formula & method & superconducting temperature [K] \\
\hline
In3Mo15Se19 (hexagonal) & experiment & 4.3 \\
BrMo6Se7 (hP15 (Mo6PbS8)) & experiment & 7.1 \\
Ti (polycrystal, 99.99% pure, as drawn) & experiment & 0.4621 \\
Ti60Zr5Nb35 (polycrystal, cold-worked wire, aged at 500 C, possibly precipitated) & experiment & 8.6 \\
Ti (P63/mmc, alpha (hcp), 99.99% purity, vacuum annealed) & experiment & 0.387 \\
Nb0.84Sn0.16 (Pm-3n, A15) & experiment & 5.6 \\
Sn (white tin (beta)) & experiment & 3.73 \\
MgZn (oP4 (AuCd type)) & experiment & 0.9 \\
URhGe (approximate value) & experiment & 0.25 \\
Hf0.17Mo0.83C (Fm-3m, B1) & experiment & 8.7 \\
LiFeAs & experiment & 16 \\
Bi2Sr2CaCu2O8 (Bi-2212, maximum value) & experiment & 90 \\
ZrN & experiment & 9.8 \\
Cs2RbC60 (fulleride) & experiment & 33 \\
LaBa2Cu3O6.6 (onset) & experiment & 77 \\
TlBa2CaCu2O7 (Tl-1212, approximate) & experiment & 85 \\
YBa2Cu3O7 (upper of two closely spaced transitions, zero field) & experiment & 90.83 \\
Tl2Ba2CaCu2O8 (Tl-2212, optimally doped) & experiment & 110 \\
YbBa2Cu3O7 (Pmmm, ceramic, orthorhombic YBa2Cu3O7 type, zero resistance) & experiment & 88 \\
YBa2Cu3O7 (Y-123, maximum, oxygen content 7-delta) & experiment & 92 \\
Nb3Ge (Pm-3n, A15) & experiment & 22 \\
NbC (half of normal resistance lost) & experiment & 10 \\
NbN (film, 4 nm thick film on R-plane sapphire, 10 nm AlN cap deposited at 170 C) & experiment & 11.6 \\
Nb0.1V0.5Ti0.4 (Im-3m, β (bcc)) & experiment & 7.1 \\
B4ErIr4 (tP18 (B4CeCo4 type)) & experiment & 2.1 \\
FeSe (monolayer, single layer on SrTiO3 substrate, electron-doped by charge transfer) & experiment & 65 \\
YBa2Cu3O7 (film, onset, PLD film grown at 751 C) & experiment & 92.1 \\
Hg0.85Re0.15Ba2Ca2Cu3O8 (polycrystal, Hg-1223, onset, as prepared, nominal Re content) & experiment & 134.7 \\
Tl2Ba2Ca2Cu3O10 (nominal oxygen content) & experiment & 125 \\
Bi2Sr2Ca2Cu3O10 (Bi-2223, optimum doping, oxygen content slightly off stoichiometric) & experiment & 110 \\
CHf0.25Mo0.75 (Fm-3m, B1) & experiment & 6.6 \\
In0.7Sn0.3 & experiment & 7.3 \\